Values from experiment

Experiment gives Fe75P15C10 (amorphous, 298 K) a spin-wave stiffness of 150 meV Å².
Experiment gives Ni a spin-wave stiffness of 455 meV Å².
Experiments find that Fe20Ni60B20 (amorphous, film, sputtered, from high-field paraeffect) has a spin-wave stiffness of 109 meV Å².